Values from experiment

Ir (293 K) | measured | density 22.484 g/cm³
BeAl2O4 (chrysoberyl, Czochralski-grown synthetic alexandrite) | measured | density 3.715 g/cm³